Laboratory data

## SiO2 (silica-ferrierite (FER), porosil framework, may contain organic template)
Measured results
unit cell: a = 18.6 Å, b = 13.9 Å, c = 7.2 Å

## Cu2MnSiSe4 (orthorhombic)
Measured results
unit cell: a = 7.91 Å, b = 6.78 Å, c = 6.5 Å

## S (face-centred orthorhombic)
Measured results
unit cell: b = 12.94 Å

## Ba2La8Si6O26 (apatite)
Measured results
unit cell: a = 9.77 Å, c = 7.32 Å

## OsO4 (I12/a1 setting, transformed from C2/c)
Measured results
unit cell: a = 8.63 Å, b = 4.51 Å, c = 9.49 Å

## CoSeO3(H2O)2 (cobaltomenite)
Measured results
unit cell: a = 7.62 Å, b = 8.81 Å, c = 6.5 Å

## YBa2Cu3O6.9 (orthorhombic 123)
Measured results
unit cell: a = 3.83 Å, b = 3.89 Å, c = 11.7 Å

## TaS3 (monoclinic, high-pressure form, prepared at 2 GPa and 700 C)
Measured results
unit cell: a = 9.52 Å, b = 3.35 Å, c = 14.92 Å

## K0.6CoO2 (P63/mmc, P2)
Measured results
unit cell: a = 2.84 Å, c = 12.35 Å

## Nd2CuO4 (tetragonal)
Measured results
unit cell: a = 3.94 Å, c = 12.12 Å

## MnTe2 (Pa-3, pyrite, C2)
Measured results
unit cell: a = 6.94 Å

## Bi25FeO40 (I23)
Measured results
unit cell: a = 10.18 Å